compound & method & activation energy of diffusion [kcal/mol] \\
\hline
Nb (for Ti, 1267 to 1765 K) & experiment & 87 \\
Ti (Im-3m, polycrystal, β, low-energy term of two-exponential fit, for Ti, 1173 to 1813 K) & experiment & 31 \\